Reported measurements

As measured, ZnCO3 (smithsonite, specific gravity) is found to have a density of 4.4 g/cm³. As measured, Be (initial density of shock-compression sample) is found to have a density of 1.85 g/cm³. CeBr3 (P63/m) was studied experimentally, and its density equals 5.18 g/cm³. Dy2S3 (δ) was studied experimentally, and its density equals 5.91 g/cm³.